Measured properties

composition	formation enthalpy (lab-measured) [kJ/mol]
Hg2I2	-119
PdCl2	-172
CuS (298 K)	-49
AlNH4(SO4)2 (298 K)	-2352
FeCr2O4 (Fd-3m, spinel, 298 K)	-1446.4
B2O3 (298 K)	-1273
MnTe2	-125.6
Co3O4 (Fd-3m, spinel, 298.15 K)	-891.19
NbI5 (298 K)	-270.47
CaAl2Si2O8 (hexagonal anorthite, 298 K)	-4202
Cr2O3 (298 K)	-1130
WO2 (298 K)	-570